| formula | bond length [Å], measured |
|---|---|
| KF (for K-F, 298 K) | 2.7 |
| Hg (rhombohedral A10, for Hg-Hg, 227 K) | 3 |
| CsCl (Pm-3m, CsCl type, derived from density, for Cs-Cl) | 3.6 |
| V (Im-3m, bcc, for V-V, 298 K) | 2.6 |
| Rb2Cr2O7 (P-1, triclinic, shortest terminal Cr-O bond, for Cr-O) | 1.6 |
| ZnSe (for Zn-Se) | 2.4 |
| MoOPO4 (P4/n, for P-O) | 1.5 |
| FeTiO3 (R-3, ilmenite, shorter of two distances, for Ti-O) | 1.9 |
| FeO(OH) (Cmcm, γ, lepidocrocite, shortest of three distinct Fe-O distances, for Fe-O) | 2 |
| Mn3GaC (polycrystal, cubic antiperovskite, antiferromagnetic state, for Mn-Mn, 80 K) | 2.7 |
| Bi5(AlCl4)3 (R-3c, for Al-Cl) | 2.1 |
| In2S3 (β, tetragonal defect spinel type, tetrahedral In, one of two distances, for In-S) | 2.4 |